Reported measurements

Measurements on Hf2Be17 (R-3m, Nb2Be17 type) yield a unit cell of a = 7.494 Å, c = 10.93 Å.
Measurements on Ni50.4Mn29.4Ga20.2 (polycrystal, 7M martensite, microwire after ordering anneal, 298 K) yield a unit cell of a = 4.26 Å, b = 5.5 Å, c = 42.15 Å.
Measurements on AuAl2 (face-centred cubic) yield a unit cell of a = 6 Å.
Measurements on Ca2SiO4 (γ, olivine type) yield a unit cell of a = 5.09 Å, c = 6.78 Å.
By experiment, one obtains for Cs2TeCl6 (Fm-3m, K2PtCl6 type (J1_1)) a unit cell of a = 10.47 Å.
By experiment, one obtains for Mn4Al11 (triclinic) a unit cell of a = 5.092 Å, b = 8.862 Å, c = 5.047 Å.
By experiment, one obtains for AgFeS2 (lenaite, tetragonal) a unit cell of a = 5.64 Å, c = 10.34 Å.
By experiment, one obtains for CdS (film, 22H, polytype assigned from three weak extra reflections) a unit cell of c = 74.465 Å.
By experiment, one obtains for LiCaVF6 (P-31c, LiCaAlF6 type) a unit cell of a = 5.131 Å, c = 9.78 Å.
By experiment, one obtains for Zn2InSe3Cl (cubic) a unit cell of a = 5.688 Å.
Measurements on Tl2O3 (Ia-3, avicennite) yield a unit cell of a = 10.543 Å.
Measurements on Mg3N2 (cubic D5 type) yield a unit cell of a = 9.97 Å.